Reported measurements

| formula | unit cell, measured |
|---|---|
| Nd2Si2O7 (orthorhombic, P212121) | a = 5.394 Å, b = 12.95 Å, c = 8.72 Å |
| LiNiO2 (R-3m, rhombohedral CsCl2I type) | a = 2.88 Å, c = 14.2 Å |
| MoB (δ, tetragonal) | a = 3.11 Å |
| Si3N4 (β) | a = 7.604 Å |
| CeOF (cubic) | a = 5.703 Å |
| PbBi4Te7 (trigonal) | c = 24.035 Å |
| U (P42/mnm, β, 941 to 1048 K) | a = 10.754 Å, c = 5.652 Å |
| LiEu(SO4)2 (β, 298 K) | a = 7.632 Å, c = 5.566 Å |
| Mn4Al2(CO3)(OH)12(H2O)3 (charmarite-3T) | a = 10.985 Å, c = 22.63 Å |
| Cu0.5Mg0.5ZnTiO4 (Fd-3m, powder, spinel) | a = 8.439 Å |
| Na2HAsO4(H2O)7 (P21/n setting with c > a) | a = 9.401 Å, b = 11.025 Å, c = 10.674 Å |
| Ni3Sn4 (Ni3Sn4 type) | b = 4.082 Å |